According to lab measurements, Ag (mean for natural native silver) has a Vickers hardness of 58 kgf/mm². According to lab measurements, TiN (298 K) has a Vickers hardness of 1994 kgf/mm². According to lab measurements, Ir0.2Pt0.8 (annealed, nominal composition) has a Vickers hardness of 200 kgf/mm². In the laboratory, TiN (microhardness) shows a Vickers hardness of 2000 kgf/mm². According to lab measurements, Cr (film, electroplated coating, 0.3 kgf load) has a Vickers hardness of 900 kgf/mm². According to lab measurements, NaCl ((100) face, halite, at 10 um indent diagonal) has a Vickers hardness of 35 kgf/mm². In the laboratory, Al2SiO4F2 (topaz) shows a Vickers hardness of 1300 kgf/mm². According to lab measurements, ZrO2 (load 0.05 kgf) has a Vickers hardness of 1600 kgf/mm². In the laboratory, InSb (F-43m, zinc blende) shows a Vickers hardness of 240 kgf/mm². According to lab measurements, Ni (film, electroplated bright nickel test block, 25 gf load) has a Vickers hardness of 601.6 kgf/mm². In the laboratory, Al2O3 (corundum, polished section, 10 um indent diagonal) shows a Vickers hardness of 2100 kgf/mm². According to lab measurements, TiN (film, PVD coating) has a Vickers hardness of 2000 kgf/mm². In the laboratory, V3N (hexagonal, approximate, microhardness) shows a Vickers hardness of 1900 kgf/mm². According to lab measurements, MgZn (second-phase crystals in Mg alloy, 523 K) has a Vickers hardness of 157 kgf/mm². According to lab measurements, V (polycrystal, calcium-reduced, recrystallised, 99.8% pure, interstitial impurities) has a Vickers hardness of 80 kgf/mm². In the laboratory, EuS (load-corrected true hardness) shows a Vickers hardness of 152.3 kgf/mm². According to lab measurements, CrSi (cubic) has a Vickers hardness of 1000 kgf/mm². In the laboratory, Ir0.49Al0.51 (Pm-3m, polycrystal, B2, average, nominal composition, reactive hot pressed, some small voids) shows a Vickers hardness of 884 kgf/mm². According to lab measurements, C (diamond, approximate value) has a Vickers hardness of 8000 kgf/mm². According to lab measurements, Pt0.9365Ni0.0635 (polycrystal) has a Vickers hardness of 85 kgf/mm². According to lab measurements, Al3Sc (Pm-3m, L12) has a Vickers hardness of 255 kgf/mm². According to lab measurements, Al2O3 (hexagonal, typical literature value) has a Vickers hardness of 2360 kgf/mm². In the laboratory, As shows a Vickers hardness of 63 kgf/mm². According to lab measurements, Pd (polycrystal, 99.9% pure, annealed) has a Vickers hardness of 40 kgf/mm². In the laboratory, W (swaged and recrystallized) shows a Vickers hardness of 200 kgf/mm². According to lab measurements, U (polycrystal, pure uranium) has a Vickers hardness of 220 kgf/mm². In the laboratory, MnS (α) shows a Vickers hardness of 170 kgf/mm². In the laboratory, Pt0.730Ni0.270 (polycrystal, annealed, typical value, composition converted from wt%) shows a Vickers hardness of 220 kgf/mm². In the laboratory, Ta0.995W0.005 (polycrystal, HV1, wire annealed 1140 °C 35 min) shows a Vickers hardness of 161 kgf/mm². In the laboratory, Ni (polycrystal, commercially pure, annealed at 800 C for 1 h) shows a Vickers hardness of 88.5 kgf/mm². In the laboratory, TiC0.6 (approximate value) shows a Vickers hardness of 1600 kgf/mm². According to lab measurements, KCl (load 0.02 N, 10 s) has a Vickers hardness of 10.6 kgf/mm².